compound & method & heat of fusion [kJ/mol] \\
\hline
KI & experiment & 24 \\
Mo & experiment & 36 \\
SnI4 & experiment & 19 \\
Sn & experiment & 7.2 \\
CuBr & experiment & 5.1 \\
S (monoclinic) & experiment & 1.7 \\
BrF5 (solid) & experiment & 5.7 \\
GaBr3 & experiment & 12 \\